formula, source, refractive index
"Ca5CO3(SiO4)2 (at 589 nm, β, spurrite, least principal value)", measured, 1.6
"KNbO3 (at 532.1 nm, orthorhombic, along c, 298 K)", measured, 2.2
"(PbMg0.3333Nb0.6667O3)0.62(PbTiO3)0.38 (at 633 nm, tetragonal, in the basal plane, 353 K)", measured, 2.6
"Ag ((111) face, at 632.8 nm)", measured, 0.13
"Ge (Fd-3m, at 2000 nm, diamond cubic, 300 K)", measured, 4.1
AlN, measured, 2.1
"Y2SiO5 (C2/c, at 420 nm, Ce-doped)", measured, 1.8
"CdTe (at 10600 nm, cubic)", measured, 2.6
"Te (in the basal plane, 300 K)", measured, 4.8
"Pb3(PO4)2 (at 486 nm, in the basal plane)", measured, 2
"H2O (P63/mmc, at 589 nm, ice Ih, relative to vacuum, in the basal plane, 270.15 K)", measured, 1.3
"CaAl2Si2O8 (P21212, at 589 nm, orthorhombic, least principal value)", measured, 1.6